Measured properties

- Nd2AlO3N (tetragonal): unit cell (experimental) a = 3.704 Å, c = 12.505 Å
- Co56.4Cr22.6Mo21.0 (R phase): unit cell (experimental) a = 10.9 Å, c = 19.34 Å